## Ca3Fe2TiO8
Experimental results
magnetic order: antiferromagnetic

## KFeF3 (Pm-3m)
Experimental results
magnetic order: antiferromagnetic

## La0.7Ca0.3MnO3
Experimental results
magnetic order: ferromagnetic

## GdRh4B4 (P42/nmc, CeCo4B4 type)
Experimental results
magnetic order: ferromagnetic

## Ti0.92Co0.08O2 (I41/amd, film, anatase, 298 K)
Experimental results
magnetic order: ferromagnetic

## Fe3O4 (low-temperature monoclinic)
Experimental results
magnetic order: ferrimagnetic

## Co(S0.9Se0.1)2 (Pa-3, pyrite)
Experimental results
magnetic order: ferromagnetic

## DyNi2B2C (commensurate, wave vector (0,0,1))
Experimental results
magnetic order: antiferromagnetic

## MnS (cubic)
Experimental results
magnetic order: antiferromagnetic

## GdAl (weak field, metamagnetic, non-collinear)
Experimental results
magnetic order: antiferromagnetic

## Sr2Fe2O5 (brownmillerite, G-type)
Experimental results
magnetic order: antiferromagnetic

## Ce3PtIn11
Experimental results
magnetic order: antiferromagnetic

## Fe3P (tetragonal)
Experimental results
magnetic order: ferromagnetic

## KO2 (VI)
Experimental results
magnetic order: antiferromagnetic

## ErNi2B2C (Er spins ordered in the ab-plane)
Experimental results
magnetic order: antiferromagnetic

## Pt3Fe (ordered stoichiometric alloy, low temperature)
Experimental results
magnetic order: antiferromagnetic

## NdAg2In (Fm-3m, L2_1 (Heusler))
Experimental results
magnetic order: antiferromagnetic

## UAl8Mn4 (I4/mmm, ThMn12 type)
Experimental results
magnetic order: antiferromagnetic

## Fe3GeTe2 (monolayer, out-of-plane easy axis)
Experimental results
magnetic order: ferromagnetic

## Ni (film, film on Cu, thicker than two atomic layers, 80 K)
Experimental results
magnetic order: ferromagnetic

## SmZn2 (Imma, KHg2 type)
Experimental results
magnetic order: antiferromagnetic

## BaFe10.4Co0.8Ti0.8O19 (M-type hexaferrite)
Experimental results
magnetic order: ferrimagnetic

## UPt3 (small moment)
Experimental results
magnetic order: antiferromagnetic

## CsCoCl3 (P63/mmc, below 9.2 K; antiferromagnetic from 9.2 to 21 K)
Experimental results
magnetic order: ferrimagnetic